composition & method & formation enthalpy [kcal/mol] \\
\hline
KAlSi3O8 (microcline) & experiment & -947.3 \\
CsF (Fm-3m, NaCl structure, 298 K) & experiment & -130.3 \\
HfO2 (298 K) & experiment & -271.1 \\
CsH (298 K) & experiment & -13.48 \\
Ce2O2S (298 K) & experiment & -430 \\
Mo5Si3 (298 K) & experiment & -66 \\
LiIO3 (298 K) & experiment & -120.31 \\
PbWO4 (stolzite) & experiment & -268.1 \\
H2Si2O5 (298 K) & experiment & -499.2 \\
RbClO3 (298 K) & experiment & -96.3 \\
Cu2O & experiment & -40 \\
Mg2SiO4 (Pnma, olivine, 298 K) & experiment & -508.2 \\
Co2Al5 (298 K) & experiment & -70 \\
NaCd5 & experiment & -12.5 \\
Na2SO4 (298 K) & experiment & -333.5 \\
GdH2 (298 K) & experiment & -45.5 \\
GeI4 & experiment & -31 \\
FeSi2 (298 K) & experiment & -18.6 \\
Bi2S3 (298 K) & experiment & -34.2 \\
CuO (291 K) & experiment & -38.5 \\
MgSO4(H2O)1 (crystalline, 298 K) & experiment & -382.9 \\
CsI (298 K) & experiment & -83.91 \\
NbBr5 (298 K) & experiment & -131.53 \\
Sn(OH)2 (298 K) & experiment & -136.2 \\
CuI(NH3)2 & experiment & -66 \\
KIO3 & experiment & -121.7 \\
Yb2O3 (Sc2O3 type, 298 K) & experiment & -433.7 \\
LiClO3 & experiment & -87.36 \\
Mg2SiO4 (298.15 K) & experiment & -520.02 \\
LiNO3 & experiment & -111.61 \\
Ca(OH)2 (291 K) & experiment & -236 \\
KAl(SO4)2(H2O) (298 K) & experiment & -667.5 \\